[experimental] GaN (P63mc, film, wurtzite, 300 K): hole mass = 0.6 m_e